Measured properties

Ag (given as conductivity) by measurement -> resistivity 1.67 μΩ cm
U (polycrystal, 573.2 K) by measurement -> resistivity 47 μΩ cm
Al (293 K) by measurement -> resistivity 2.828 μΩ cm
W (75 K) by measurement -> resistivity 0.51 μΩ cm